Table 1. Bandgap of some solids
Material	E_g (eV)
ThRh3	0
CuTh2	0
ThNi5	0
ThNiAsN	0